Experimental results

## CdSe
Measured results
melting point: 1514 K

## NaNO3
Measured results
melting point: 579.8 K

## NiCl2 (R-3m, CdCl2 type, above the normal sublimation point)
Measured results
melting point: 1303 K

## HNCO
Measured results
melting point: 193 K

## Ta2O5 (orthorhombic)
Measured results
melting point: 2153 K

## Tm
Measured results
melting point: 1818 K

## Pd0.8Ni0.2
Measured results
melting point: 1633 K

## Sr3Sc(BO3)3 (powder)
Measured results
melting point: 1523 K

## InTe (I4/mcm, tetragonal)
Measured results
melting point: 966 K

## ZnGeAs2 (I-42d, chalcopyrite, approximate)
Measured results
melting point: 1150 K

## AlCl3
Measured results
melting point: 466 K

## WSi2
Measured results
melting point: 2455 K

## TaC
Measured results
melting point: 4175 K

## Pb2P2S6
Measured results
melting point: 1198 K

## V (Im-3m, bcc)
Measured results
melting point: 2185 K

## SiC (6H)
Measured results
melting point: 3070 K

## B3O3F3
Measured results
melting point: 353 K

## HgI2
Measured results
melting point: 530 K

## W (temperature on IPTS-68 scale)
Measured results
melting point: 3693 K

## GdB66 (uncertainty 100 K)
Measured results
melting point: 2423 K

## TmTe (Fm-3m)
Measured results
melting point: 2143 K

## CuI (α)
Measured results
melting point: 875 K

## NH4NO3 (Pm-3m, I)
Measured results
melting point: 442 K

## Hf (bcc)
Measured results
melting point: 2504 K